Rb4Cu16I7Cl13 (for Cu) was studied experimentally, and its activation energy of ionic conduction equals 7 kJ/mol.
Na1.85Zn0.925Si1.075O4 (ceramic, for Na) was studied experimentally, and its activation energy of ionic conduction equals 47 kJ/mol.
LaSrLiH2O2 (I4/mmm, ceramic, total conductivity (bulk + grain boundary), ambient-pressure synthesis, partial H/O mixing on axial anion site, for H) was studied experimentally, and its activation energy of ionic conduction equals 80.7 kJ/mol.
As measured, Na3PS4 (cubic, glass-ceramic heat-treated at 270 C, for Na) is found to have an activation energy of ionic conduction of 27 kJ/mol.
As measured, (ZrO2)0.97(Yb2O3)0.03 (ceramic, tetragonal, for O) is found to have an activation energy of ionic conduction of 80 kJ/mol.
As measured, NaI (extrinsic, for Na) is found to have an activation energy of ionic conduction of 59 kJ/mol.
CeO2 (Fm-3m, ceramic, fluorite, total conductivity, sintered at 1873 K in dried air, for O) was studied experimentally, and its activation energy of ionic conduction equals 61.7 kJ/mol.
La0.9Sr0.1AlO3 (ceramic, perovskite, partial ionic conductivity, in air, acceptor-doped, oxygen-deficient O(3-delta), for O, 1073 K) was studied experimentally, and its activation energy of ionic conduction equals 92 kJ/mol.